Experimental results

By experiment, one obtains for ThCoGa (P-62m, Fe2P type, along c) a unit cell of c = 3.987 Å.
Measurements on In0.104Ga0.896As (powder, layer removed from substrate, unstrained; composition derived from Vegard's law) yield a unit cell of a = 5.696 Å.